Laboratory data

Measurements on La (enthalpy of atomization at room temperature, 298 K) yield a cohesive energy of 423 kJ/mol.
By experiment, one obtains for Tm (heat of sublimation at 25 C, 298 K) a cohesive energy of 232.2 kJ/mol.
By experiment, one obtains for Pb (standard enthalpy of atomisation) a cohesive energy of 196 kJ/mol.
By experiment, one obtains for Be (P63/mmc, hcp, sublimation enthalpy at 298 K, 298 K) a cohesive energy of 324 kJ/mol.
Measurements on Sr (enthalpy of atomization at 298.15 K, 298.15 K) yield a cohesive energy of 164.4 kJ/mol.
By experiment, one obtains for Rb (enthalpy of atomisation at 298 K, not 0 K, 298 K) a cohesive energy of 82 kJ/mol.
By experiment, one obtains for Pt (heat of sublimation at 25 C, 298 K) a cohesive energy of 570 kJ/mol.
Measurements on Rh (heat of sublimation) yield a cohesive energy of 560.9 kJ/mol.
Measurements on Sc (heat of atomization) yield a cohesive energy of 390 kJ/mol.
By experiment, one obtains for Sr (enthalpy of atomization) a cohesive energy of 164 kJ/mol.
By experiment, one obtains for Fe (standard enthalpy of atomisation, 298 K) a cohesive energy of 416.3 kJ/mol.
By experiment, one obtains for Cr (sublimation enthalpy to gas) a cohesive energy of 393 kJ/mol.